Measured properties

compound, source, transverse speed of sound [km/s]
"SiO2 (α-quartz, isotropic average from single-crystal data, 298 K)", experimental, 4.092
Ho, experimental, 1.7
"Fe2SiO4 (Pnma, polycrystal, olivine structure, bulk density 4.39 g/cm3)", experimental, 3.41
"TiO2 (P42/mnm, rutile, Hill average from single-crystal constants, 298 K)", experimental, 5.076
"KBr0.22I0.78 (Fm-3m, rock salt, Hill average of single-crystal constants, 300 K)", experimental, 1.432
"MgSiO3 (Pbca, orthoenstatite, Voigt-Reuss-Hill average, 298 K)", experimental, 4.98
Si3N4, experimental, 6.3
"MgCO3 (R-3c, magnesite)", experimental, 4.75
"Mg2SiO4 (forsterite, displacement along [001], along [010])", experimental, 4.521
"CaMgSi2O6 (diopside, fastest shear wave, along [011])", experimental, 4.83
"Ti (polycrystal, hcp, textured rolled and annealed plate)", experimental, 3.039
CaTiO3 (perovskite), experimental, 5.07
"Pt (polycrystal, 293 K)", experimental, 1.67
Ti (commercially pure), experimental, 3.12
"Ca0.07Ba0.23Co3.95Ni0.05Sb12 (Im-3, polycrystal, skutterudite, 96% dense, 298 K)", experimental, 2.71
"MnO (Fm-3m, rock salt, Hill average from single-crystal constants, 280 K)", experimental, 3.587
"Ag (along [111], 293 K)", experimental, 1.55
"Zn (polycrystal, 293 K)", experimental, 2.41
"Hg2Cl2 (I4/mmm, tetragonal, polarised along [001], along [1-10], 300 K)", experimental, 1.084
Tl3AsS4 (along c), experimental, 1.21
"ZnSe (polarised along [1-10], along [110], 300 K)", experimental, 1.84
"PbI2 (P-3m1, CdI2 type, Hill average from single-crystal constants, 298 K)", experimental, 1.03
"Mg0.8Fe0.2SiO3 (bronzite, displacement along [100], along [010])", experimental, 4.812
"SmAlO3 (polycrystal, perovskite structure)", experimental, 3.93